| composition | unit cell, measured |
|---|---|
| Pb2Ga0.5Sb1.5O6.5 (powder, cubic) | a = 10.45 Å |
| Ba2CdMgAl2F14 (BaMnGaF7 type) | a = 13.61 Å, b = 5.21 Å, c = 14.48 Å |
| LaVO3 (Pm-3m, perovskite) | a = 3.91 Å |
| Mg(UO2)2(AsO4)2(H2O)12 (P42/n, novacekite, variable between samples) | c = 20.06 Å |
| As2Te3 (monoclinic) | a = 14.3 Å, b = 4.03 Å |
| TaFeTe4 (α, 295 K) | a = 12.45 Å, b = 3.65 Å, c = 13.97 Å |
| Sr(Ca0.5Os0.5)O3 (Fm-3m, (NH4)3FeF6 type) | a = 8.21 Å |
| LiFePO4F (triclinic) | a = 5.16 Å |
| InLa3 (Pm-3m, ordered Cu3Au type) | a = 5.08 Å |
| USn3 (Pm-3m, Cu3Au type, 298 K) | a = 4.63 Å |
| PbTe (Fm-3m, altaite, synthetic material) | a = 6.44 Å |
| V3O5 (low-temperature phase, 298 K) | c = 6.99 Å |
| RbAlBP2O8(OH) (monoclinic) | a = 9.24 Å, b = 8.4 Å, c = 9.39 Å |
| CaSi (CrB type) | a = 4.56 Å, b = 10.73 Å, c = 3.89 Å |
| BaFe12O19 (film, M-type hexaferrite, 298 K) | a = 5.89 Å |
| Pb2Ga2S5 (orthorhombic) | a = 12.39 Å |